{"formula": "NiAl (Pm-3m, B2)", "source": "experimental", "density [g/cm³]": 5.86}
{"formula": "C (Fd-3m, diamond, approximate average specific gravity of gem material)", "source": "experimental", "density [g/cm³]": 3.52}
{"formula": "KCl (cubic)", "source": "experimental", "density [g/cm³]": 1.99}
{"formula": "(NH4)2Co(SO4)2(H2O)6 (monoclinic)", "source": "experimental", "density [g/cm³]": 1.902}
{"formula": "Bi12SiO20 (298 K)", "source": "experimental", "density [g/cm³]": 9.21}
{"formula": "BN (F-43m, cubic, zinc blende)", "source": "experimental", "density [g/cm³]": 3.4863}
{"formula": "CuSO4(H2O)5", "source": "experimental", "density [g/cm³]": 2.27}
{"formula": "NaBSi2O5(OH)2 (P21, searlesite, X-ray density)", "source": "experimental", "density [g/cm³]": 2.45}
{"formula": "InSbO4 (tetragonal, calculated from lattice parameters)", "source": "experimental", "density [g/cm³]": 6.89}
{"formula": "BaSO4 (baryte, given as specific gravity)", "source": "experimental", "density [g/cm³]": 4.5}
{"formula": "PbBr2 (273 K)", "source": "experimental", "density [g/cm³]": 6.676}
{"formula": "K2Pd(NO3)4 (P21/c, X-ray density from cell)", "source": "experimental", "density [g/cm³]": 2.479}
{"formula": "KBr (Fm-3m, NaCl structure, 295 K)", "source": "experimental", "density [g/cm³]": 2.7505}
{"formula": "Po (β, 293 K)", "source": "experimental", "density [g/cm³]": 9.51}
{"formula": "NaAlSi3O8 (albite, natural mineral, given as specific gravity)", "source": "experimental", "density [g/cm³]": 2.62}
{"formula": "Na6MgB24O40(H2O)22 (P21/m, rivadavite, calculated from lattice constants)", "source": "experimental", "density [g/cm³]": 1.91}